Task: give the experimental result for Eu2Si2O7 (powder, type B (triclinic), 293 K).
Answer: density 5.54 g/cm³

Q: What density has been measured for SrS?
A: 3.65 g/cm³.

Task: give the experimental result for (Na2O)0.20(B2O3)0.80 (amorphous, annealed glass, batch composition).
Answer: density 2.182 g/cm³

Task: give the experimental result for P (red, triclinic).
Answer: density 2.34 g/cm³

Q: What density has been measured for Ca3Fe2(SiO4)3 (andradite garnet)?
A: 3.83 g/cm³.

Task: give the experimental result for NiS (R3m, millerite, from unit cell).
Answer: density 5.374 g/cm³

Q: What density has been measured for Pb (specific gravity relative to water at 4 C)?
A: 11.3 g/cm³.

Q: What density has been measured for Ba2TiSi2O8 (fresnoite)?
A: 4.45 g/cm³.

Q: What density has been measured for LaCl3 (P63/m, Ce-doped, 10 mol%)?
A: 3.86 g/cm³.

Q: What density has been measured for ZnSiP2 (chalcopyrite)?
A: 3.391 g/cm³.

Q: What density has been measured for Al7C3N3?
A: 3.046 g/cm³.

Task: give the experimental result for Mo (theoretical (fully dense)).
Answer: density 10.2 g/cm³